Measured properties

By experiment, one obtains for TlCl0.7Br0.3 (KRS-6, nominal composition) a melting point of 697 K.
Measurements on Cu (fcc) yield a melting point of 1358 K.
By experiment, one obtains for Ta2C a melting point of 3670 K.
By experiment, one obtains for SrTiO3 (cubic) a melting point of 2310 K.
Measurements on S (P21/c, β (monoclinic S8)) yield a melting point of 392.2 K.
Measurements on Sb2Te3 yield a melting point of 891 K.
By experiment, one obtains for YB4 (congruent) a melting point of 2883 K.
By experiment, one obtains for Hf a melting point of 2494 K.